Reported measurements

Experiments find that Al (Fm-3m, at 1000 nm, fcc) has a reflectance of 95 %. Experiments find that SnO2 (P42/mnm, at 540 nm, cassiterite, maximum) has a reflectance of 12 %. Experiment gives GaAs (at 206.6 nm, derived from measured pseudo-optical function) a reflectance of 55 %. Experiments find that Ag (film, at 1500 nm, freshly evaporated mirror coating) has a reflectance of 99.4 %.